BiFeO3 (R3c, ceramic, rhombohedral, traces of Bi2Fe4O9) | experimental | unit cell a = 5.579 Å, c = 13.872 Å
La0.6Ba0.4Fe0.2Mn0.8O3 (R-3c, powder, rhombohedral perovskite) | experimental | unit cell a = 5.533 Å, c = 13.575 Å
Y2O2S | experimental | unit cell a = 3.79 Å, c = 6.596 Å
Tl2Ge2Se5 (monoclinic) | experimental | unit cell a = 15.602 Å, b = 15.549 Å, c = 9.052 Å